Ca5(SiO4)2(OH)2 (calcium chondrodite, average over silicate tetrahedra, for Si-O) was studied experimentally, and its bond length equals 1.64 Å.

As measured, Sr1.9Eu0.1Si5N8 (Pmn21, shortest, Si3-N1, for Si-N) is found to have a bond length of 1.618 Å.

As measured, Ir (Fm-3m, A1 (cubic closest-packed), for Ir-Ir) is found to have a bond length of 2.709 Å.

As measured, SiO2 (amorphous, average Si-O distance, for Si-O) is found to have a bond length of 1.62 Å.

Li2O (for Li-O) was studied experimentally, and its bond length equals 2 Å.

As measured, Na0.6VSe2 (R3m, type I, Na0.55TiS2 type, for Na-Se, 300 K) is found to have a bond length of 2.95 Å.

GdFe2 (Laves phase, for Fe-Fe) was studied experimentally, and its bond length equals 2.6 Å.

CoPu3 (Cmcm, Re3B type, for Pu-Pu) was studied experimentally, and its bond length equals 3.08 Å.

CaNi2P2 (I4/mmm, ThCr2Si2 type, for P-P) was studied experimentally, and its bond length equals 2.3 Å.

MgO (Fm-3m, NaCl type, for Mg-O, 298 K) was studied experimentally, and its bond length equals 2.1 Å.

As measured, NaO2 (Pa-3, pyrite type, for O-O) is found to have a bond length of 1.33 Å.

As measured, Cd2UO5 (P21/c, shortest U-O bonds, for U-O) is found to have a bond length of 1.91 Å.

CaCO3 (Pnma, aragonite, shortest of five distinct Ca-O distances, for Ca-O) was studied experimentally, and its bond length equals 2.4157 Å.

NbCl5 (shorter terminal Nb-Cl bond in Nb2Cl10 dimer, for Nb-Cl) was studied experimentally, and its bond length equals 2.25 Å.

As measured, CaBe2P2O8 (P21/c, hurlbutite, Ca-O2, for Ca-O) is found to have a bond length of 2.49 Å.

As measured, MgAl3BSiO9 (Pnma, grandidierite, mean over BO3 triangle, for B-O, 873 K) is found to have a bond length of 1.3631 Å.

As measured, La0.67Ba0.22Sr0.11Mn0.7Fe0.3O3 (Pnma, powder, orthorhombic perovskite, shortest of three distances, mixed Mn/Fe site, for Mn-O, 298 K) is found to have a bond length of 1.83 Å.

As measured, Ru(NO)(NH3)5Cl3 (Ru to nitrosyl N, for Ru-N) is found to have a bond length of 1.8 Å.

As measured, H2O (cubic ice, hydrogen-bond length O-H...O, for O-O, 153 K) is found to have a bond length of 2.751 Å.

NiBi (NiAs type, for Ni-Bi) was studied experimentally, and its bond length equals 2.7 Å.

As measured, NaH2AsO4(H2O) (deuterated, As to non-hydroxyl O, shorter bond, for As-O) is found to have a bond length of 1.655 Å.

Al(IO3)2NO3(H2O)6 (P321, for N-O) was studied experimentally, and its bond length equals 1.25 Å.

Mg2Al4Si5O18 (Cccm, cordierite, mean over T2-6 tetrahedral site, for Al-O) was studied experimentally, and its bond length equals 1.742 Å.

KN3 (I4/mcm, tetragonal, for N-N) was studied experimentally, and its bond length equals 1.15 Å.